Experimental results

GaAs (acceptor, deep, one of two levels listed, for Cu) by measurement -> defect level above the valence band 0.15 eV
GaP (first acceptor, substitutional, for Co) by measurement -> defect level above the valence band 0.41 eV
GaAs (acceptor level of pair, irradiated and annealed, Cu-doped Te-compensated p-type, for Te_As-V_Ga pair) by measurement -> defect level above the valence band 0.12 eV
Al2O3 (acceptor, level of doubly negative vacancy after hole trapping, for Al vacancy) by measurement -> defect level above the valence band 1.5 eV
GaAs (simple acceptor, for C) by measurement -> defect level above the valence band 0.03 eV
AlN (deep acceptor, singly negative (V_Al-2O_N)1-, Coulomb term neglected, for Al vacancy-two oxygen complex, 298 K) by measurement -> defect level above the valence band 1.25 eV
GaAs (acceptor, for Co, 110 to 400 K) by measurement -> defect level above the valence band 0.16 eV
LiYF4 (Ho3+ 5I8 ground level, taking gap as 86200 cm-1, for Ho) by measurement -> defect level above the valence band 0.5207 eV
CdS (for Ni) by measurement -> defect level above the valence band 1.44 eV
Si (acceptor, first of two levels, for Zn) by measurement -> defect level above the valence band 0.31 eV
Ge (acceptor, for Cd) by measurement -> defect level above the valence band 0.15 eV
GaAs (second acceptor level, substitutional, for Ni, 202 K) by measurement -> defect level above the valence band 1.03 eV